Laboratory data

| composition | density [g/cm³], measured |
|---|---|
| BeCl2 (Ibam, orthorhombic) | 1.9 |
| Ca2Al(OH)6Br(H2O)2 (R-3, bromoaluminate AFm) | 2.303 |
| (NH4)2UO2(SO4)2(H2O)2 (294.65 K) | 3.0131 |
| Al4Si4O10(OH)8(H2O)4 (halloysite, calculated from unit cell) | 2.12 |
| ZrS3 | 3.82 |
| Pt (polycrystal, rod) | 21.39 |
| AmF4 (C2/c) | 7.12 |
| VOSb2O4 (Pnma, stibivanite-2O, calculated from X-ray cell) | 5.26 |
| BaF2 (Fm-3m, powder, CaF2 type, 300 K) | 4.9 |
| Na21MgCl3(SO4)10 (d'ansite) | 2.65 |
| Pd9Te4 (P21/c, telluropalladinite, directly measured, synthetic sample) | 10.25 |
| Rb2ZnGe3S8 (triclinic, calculated from X-ray cell) | 3.214 |
| Ca4Mn6(AsO4)4(OH)8(H2O)18 (wallkilldellite, hexagonal, measured specific gravity) | 2.85 |
| Li2SrGeS4 (tetragonal, calculated from X-ray cell) | 3.027 |
| TiCl3 (298 K) | 2.656 |
| LaSI (Pbca, orthorhombic) | 5.18 |